{"formula": "Sn (I41/amd, A5)", "source": "measured", "resistivity [μΩ cm]": 11.15}
{"formula": "Ho (P63/mmc, polycrystal, hcp, 77 K)", "source": "measured", "resistivity [μΩ cm]": 36}
{"formula": "Fe40Ni38Mo4B18 (amorphous)", "source": "measured", "resistivity [μΩ cm]": 138}
{"formula": "In (pure, annealed, 293 K)", "source": "measured", "resistivity [μΩ cm]": 9}
{"formula": "Ag (bulk value)", "source": "measured", "resistivity [μΩ cm]": 1.6}
{"formula": "Cu (printed as electrical conductivity, 293 K)", "source": "measured", "resistivity [μΩ cm]": 1.72}
{"formula": "Al (573 K)", "source": "measured", "resistivity [μΩ cm]": 5.9}
{"formula": "Ni (99.6% Ni, 298 K)", "source": "measured", "resistivity [μΩ cm]": 8.7}